WSe2 (indirect, bulk) by measurement -> optical gap 1.2 eV
ZrS3 (ZrSe3 type, optical absorption) by measurement -> optical gap 2.2 eV
CuI by measurement -> optical gap 3.1 eV
SnO2 (E parallel to c, along c, 298 K) by measurement -> optical gap 3.77 eV